Measured properties

By experiment, one obtains for (XeF2)(XeF4) (P21/c, in the XeF4 molecule, longer bond, for Xe-F) a bond length of 2 Å.
Measurements on CaSe (Fm-3m, rock-salt, for Ca-Se) yield a bond length of 3 Å.
By experiment, one obtains for CaFe0.06Ti0.94O3 (Pnma, powder, distorted perovskite, in ac plane, Fe/Ti mixed site, for Fe-O) a bond length of 2 Å.
Measurements on KBrO3 (R3m, shorter of two K-O distances, for K-O) yield a bond length of 2.9 Å.